Experiment gives B (atomisation enthalpy at 298 K from standard-state element, 298 K) a cohesive energy of 565 kJ/mol.